Measured properties

- SiC (P63mc, (0001) face, 6H, n-type, Si-face, as-deposited contact, with Ti): Schottky barrier for electrons (measured) 0.88 eV
- SrTiO3 (n-type, in hydrogen atmosphere, with Pt): Schottky barrier for electrons (measured) 0.1 eV
- Si0.79Ge0.2C0.01 (film, 1e+18 carriers per cm³, n-type, RTA-formed contact, with Pt(Si0.79Ge0.2C0.01)): Schottky barrier for electrons (measured) 0.67 eV
- GaN (film, with Ni): Schottky barrier for electrons (measured) 0.96 eV
- In0.53Ga0.47As (with Ti): Schottky barrier for electrons (measured) 0.15 eV
- CdTe (low-resistivity n-type, with Au): Schottky barrier for electrons (measured) 0.69 eV
- GaAs (n-type; average where reported values spread, with Pd, 300 K): Schottky barrier for electrons (measured) 0.93 eV
- SiC (P63mc, 4H, few-layer graphene contact, Si sublimation, with C): Schottky barrier for electrons (measured) 0.08 eV